Reported measurements

La2Ni0.8Cu0.2O4 (ceramic, apparent average in air, oxygen-nonstoichiometric, 400 to 1240 K) was studied experimentally, and its linear thermal expansion coefficient equals 13.3 10⁻⁶/K.
As measured, BP (cubic) is found to have a linear thermal expansion coefficient of 3.65 10⁻⁶/K.
Mg (298 to 473 K) was studied experimentally, and its linear thermal expansion coefficient equals 24.8 10⁻⁶/K.
As measured, W (Im-3m, bcc) is found to have a linear thermal expansion coefficient of 4 10⁻⁶/K.